Values from experiment

[measured] Gd2Te3: melting point = 1420 °C
[measured] Sm3O4Br: melting point = 1980 °C
[measured] NaBr(H2O)2: melting point = 50.7 °C
[measured] TiC: melting point = 3190 °C
[measured] MoC: melting point = 2577 °C
[measured] ZnS (P63mc, wurtzite): melting point = 1722 °C
[measured] P2S5: melting point = 276 °C
[measured] WC: melting point = 2777 °C
[measured] Lu3Al5O12 (Ia-3d, garnet): melting point = 1980 °C
[measured] CaTiO3 (congruent): melting point = 1980 °C
[measured] CdCr2Te4 (congruent): melting point = 985 °C
[measured] Ag0.5968Pd0.4032: melting point = 1290 °C
[measured] In3As2S3Se3 (congruent): melting point = 745 °C
[measured] Na2S2 (approximate): melting point = 490 °C
[measured] Al2O3 (sapphire): melting point = 2080 °C
[measured] Al6Si2O13 (Pbam, mullite, congruent, nominal 3:2 composition): melting point = 1850 °C